{"formula": "PdP2 (NiP2 type, calculated from the unit cell)", "source": "experimental", "density [g/cm³]": 5.6}